Laboratory data

When Fe (polycrystal, γ, for Co, 1413 to 1633 K) is measured, the diffusion prefactor D0 is 1 cm²/s.